Measured properties

compound	magnetic order (measured)
U0.8Th0.2Sb2	antiferromagnetic
RbFeCl3 (commensurate 120 degree structure in basal plane, ferromagnetic chains along c)	antiferromagnetic
TbAs	antiferromagnetic
Ce2.872S4	ferromagnetic
Rb2FeF5	antiferromagnetic
Gd0.21Co0.79 (amorphous)	ferrimagnetic
YFeO3 (Pnma, weak ferromagnetism from spin canting)	antiferromagnetic
U(Ni0.1Cu0.9)2Ge2 (I4/mmm, ThCr2Si2 type)	ferromagnetic
NdRhIn5 (tetragonal)	antiferromagnetic
YCo4B	ferromagnetic
Na5Fe3F14 (γ)	ferrimagnetic
La0.4Sr0.6MnO3 (ceramic)	antiferromagnetic
LaVO3 (perovskite, weak ferromagnetic component from spin canting)	antiferromagnetic
CuBr2	antiferromagnetic
CaFeSi2O6 (hedenbergite, pyroxene)	antiferromagnetic
La2CuO4 (orthorhombic, slightly canted spins)	antiferromagnetic
Mn3Ge2 (77 K)	antiferromagnetic
U2Os3Al9	antiferromagnetic
Ni3Fe (Fm-3m, fcc, atomically disordered)	ferromagnetic
Bi0.7Ca0.3FeO2.85 (ceramic, 298 K)	antiferromagnetic
NiCl2 (layered hexagonal)	antiferromagnetic
Gd2Fe14B (tetragonal)	ferrimagnetic
SrFeO3 (cubic perovskite)	antiferromagnetic
Ca3Ru2O7 (canted spins)	antiferromagnetic
BaMnO3 (8H layered hexagonal)	antiferromagnetic
Pr0.5Sr0.5MnO3 (A-type, ferromagnetic metal at higher temperature)	antiferromagnetic
MoF3 (rhombohedral)	antiferromagnetic
CoCs3Br5	antiferromagnetic
CuFeO2 (R-3m, polycrystal, delafossite)	antiferromagnetic
MnBr2 (P-3m1, trigonal)	antiferromagnetic
YBa2Cu3O6 (Cu(2) plane sites)	antiferromagnetic
Ba3CoSb2O9 (P63/mmc)	antiferromagnetic